Experimental results

Hg0.61Cd0.39Te (film, acceptor, As on Te site, As-implanted MBE film, for As) by measurement -> defect level above the valence band 31.5 meV
GaAs (acceptor, ground state, for Zn) by measurement -> defect level above the valence band 30.6 meV
C (Fd-3m, diamond, acceptor, for B, 160 to 300 K) by measurement -> defect level above the valence band 368.5 meV
SiC (P63mc, 4H, acceptor, cubic Si site, for Al) by measurement -> defect level above the valence band 201 meV
ZnO (deep acceptor, Zn site, large lattice relaxation, approximate, for Li) by measurement -> defect level above the valence band 800 meV
Ge (acceptor, for Al) by measurement -> defect level above the valence band 11.14 meV
Si (acceptor, ground state, from P3/2 lines plus effective-mass binding energy of excited state, for Au) by measurement -> defect level above the valence band 622 meV
CuInSe2 (chalcopyrite, acceptor, for Cu on In antisite) by measurement -> defect level above the valence band 50 meV
Ge (double acceptor, assignment to Cu-Li not definitive, for Cu-Li complex) by measurement -> defect level above the valence band 100 meV
ZnSe (acceptor, activation energy, for N) by measurement -> defect level above the valence band 111 meV
Hg0.6Cd0.4Te (acceptor, absorption peak energy, p-type, for Hg vacancy, 8 K) by measurement -> defect level above the valence band 13.4 meV
InP (acceptor, approximate, deduced from luminescence, for Si) by measurement -> defect level above the valence band 31 meV
GaAs (acceptor, As site, assignment uncertain, for Sn) by measurement -> defect level above the valence band 171 meV
C (diamond, acceptor, for B) by measurement -> defect level above the valence band 368 meV
GaAs (acceptor, thermal activation energy, Te-doped sample Cu-diffused to p-type, for Cu) by measurement -> defect level above the valence band 141 meV
ZnTe (F-43m, zincblende, acceptor, Cu on Zn site, for Cu) by measurement -> defect level above the valence band 149 meV
Ge (acceptor complex, ionization energy, A1 line set of split ground state, for Be-H complex) by measurement -> defect level above the valence band 11.29 meV
Si (acceptor, for Tl) by measurement -> defect level above the valence band 255 meV
InP (shallow acceptor, for Cd) by measurement -> defect level above the valence band 56 meV
SiC (6H, acceptor, for Al) by measurement -> defect level above the valence band 200 meV
Ge (acceptor, ionization energy, for Zn) by measurement -> defect level above the valence band 32.98 meV
GaAs (acceptor, for Ag) by measurement -> defect level above the valence band 240 meV
GaAs (acceptor, bulk, approximate, for Be) by measurement -> defect level above the valence band 28 meV
Al0.3Ga0.7As (acceptor, LPE material, approximate, for Zn) by measurement -> defect level above the valence band 30 meV
InP (film, deep acceptor, approximate value, MBE-grown, for Mn) by measurement -> defect level above the valence band 240 meV
GaN (film, acceptor, approximate value, for Mg) by measurement -> defect level above the valence band 180 meV
SiC (P63mc, 6H, acceptor, for Al) by measurement -> defect level above the valence band 190 meV
Si (hole trap activation energy, for Sn-vacancy pair) by measurement -> defect level above the valence band 320 meV
GaN (acceptor, ion implanted, approximate, for Ca) by measurement -> defect level above the valence band 169 meV
Ge (nonhydrogenic acceptor, ionization energy, for Zn) by measurement -> defect level above the valence band 32.98 meV
SiC (R3m, 15R, acceptor, second hexagonal site, for Ga) by measurement -> defect level above the valence band 282 meV
GaAs (acceptor, 1S ground state, for Si) by measurement -> defect level above the valence band 34.5 meV